Values from experiment

In the laboratory, SrSn(PO4)2 (298 K) shows a unit cell of a = 16.674 Å, b = 5.223 Å, c = 8.099 Å. According to lab measurements, CdIn2Se4 (cubic or pseudocubic cell) has a unit cell of a = 5.85 Å. In the laboratory, CsInGeSnSe6 shows a unit cell of a = 10.571 Å, c = 9.607 Å. According to lab measurements, AgMo5P8O33 has a unit cell of a = 23.05 Å, b = 4.831 Å, c = 22.935 Å. According to lab measurements, Tl2Ba2CaCu2O8 (polycrystal, tetragonal Tl(2212)) has a unit cell of a = 3.854 Å, c = 29.322 Å. In the laboratory, Si3N4 (P63/m, β) shows a unit cell of a = 7.586 Å, c = 2.902 Å. According to lab measurements, Mn1.01CoGe0.99 (P63/mmc, powder, Ni2In type, 298 K) has a unit cell of a = 4.089 Å, c = 5.312 Å. In the laboratory, Cu2SnS3 (monoclinic, larger cell with c = 1991 pm) shows a unit cell of a = 6.64 Å, b = 11.53 Å. According to lab measurements, Lu2Ni21B6 (Fm-3m, 298 K) has a unit cell of a = 10.632 Å. According to lab measurements, Cs3NdF7 (cubic, (NH4)3ZrF7 type) has a unit cell of a = 9.873 Å. In the laboratory, Ni3C (hexagonal) shows a unit cell of a = 2.631 Å, c = 4.314 Å. According to lab measurements, Fe3C (cementite) has a unit cell of a = 4.525 Å, b = 5.088 Å, c = 6.74 Å.